Laboratory data

As measured, Pb5(PO4)3Cl (pyromorphite, specific gravity) is found to have a density of 7 g/cm³.

Ca5(PO4)3OH (apatite, X-ray density) was studied experimentally, and its density equals 3.156 g/cm³.

Sc2S3 was studied experimentally, and its density equals 2.917 g/cm³.

MnSi was studied experimentally, and its density equals 5.82 g/cm³.

ZnO (P63mc, zincite, X-ray density from cell volume) was studied experimentally, and its density equals 5.712 g/cm³.

Sr2TiO4 was studied experimentally, and its density equals 4.7 g/cm³.

V (Im-3m, bcc) was studied experimentally, and its density equals 6.015 g/cm³.

As measured, Al2Si2O5(OH)4 (Cc, nacrite, X-ray density, 298 K) is found to have a density of 2.602 g/cm³.

Cu(N3)2 (293 K) was studied experimentally, and its density equals 2.604 g/cm³.

As measured, SrSiF6(H2O)2 (P21/c, monoclinic) is found to have a density of 2.99 g/cm³.

Mg3Si2O5(OH)4 (chrysotile, specific gravity) was studied experimentally, and its density equals 2.55 g/cm³.

CoI2 (α) was studied experimentally, and its density equals 5.68 g/cm³.

As measured, LiKSO4 (P63) is found to have a density of 2.393 g/cm³.

Na3Li3Ti2F12 (Ia-3d, powder, garnet, experimental density, not X-ray) was studied experimentally, and its density equals 2.88 g/cm³.

NaNO3 (R-3c, nitratite, calculated from unit cell) was studied experimentally, and its density equals 2.25 g/cm³.

MgB3O3(OH)5(H2O)5 (P21/c, inderite, X-ray density) was studied experimentally, and its density equals 1.784 g/cm³.